{"formula": "AlN (wurtzite, strain-free, from exciton spectra, 298 K)", "source": "measured", "band gap [eV]": 6.0}
{"formula": "PbSe (direct, at cryogenic temperature)", "source": "measured", "band gap [eV]": 0.1}
{"formula": "CuInSe2 (approximate)", "source": "measured", "band gap [eV]": 1.1}
{"formula": "ZrO2 (tetragonal, direct)", "source": "measured", "band gap [eV]": 5.8}
{"formula": "PbS (Fm-3m, NaCl type, direct, at L point, 77 K)", "source": "measured", "band gap [eV]": 0.3}
{"formula": "LiLuF4 (I41/a, scheelite)", "source": "measured", "band gap [eV]": 10.4}
{"formula": "AlAs (indirect, excitonic gap, photoluminescence, 300 K)", "source": "measured", "band gap [eV]": 2.2}
{"formula": "AgTlSe2", "source": "measured", "band gap [eV]": 0.7}
{"formula": "CdS (direct, approximate)", "source": "measured", "band gap [eV]": 2.4}
{"formula": "ZnS (wurtzite, direct, 300 K)", "source": "measured", "band gap [eV]": 3.9}
{"formula": "Si (optical absorption edge, 0 K)", "source": "measured", "band gap [eV]": 1.1}
{"formula": "InAs (at 0 or 4 K, 4 K)", "source": "measured", "band gap [eV]": 0.4}
{"formula": "SnO (indirect, approximate)", "source": "measured", "band gap [eV]": 0.7}
{"formula": "Al0.52In0.48P (indirect)", "source": "measured", "band gap [eV]": 2.3}
{"formula": "Si (0 K value from Varshni fit, 0 K)", "source": "measured", "band gap [eV]": 1.2}
{"formula": "Ag4RbI5 (300 K)", "source": "measured", "band gap [eV]": 3.2}
{"formula": "Ca2Pb (Pnma, PbCl2 type)", "source": "measured", "band gap [eV]": 0.5}
{"formula": "LiZnP (direct)", "source": "measured", "band gap [eV]": 2.0}
{"formula": "In0.48Ga0.52P (298 K)", "source": "measured", "band gap [eV]": 1.9}
{"formula": "CuIn3Se5", "source": "measured", "band gap [eV]": 1.3}
{"formula": "SrB6 (at X point, approximate, ARPES)", "source": "measured", "band gap [eV]": 1.0}
{"formula": "ZnO (bulk reference value, 295 K)", "source": "measured", "band gap [eV]": 3.4}
{"formula": "TiOBr (Pmmn, bulk)", "source": "measured", "band gap [eV]": 1.6}
{"formula": "TiO2", "source": "measured", "band gap [eV]": 3.0}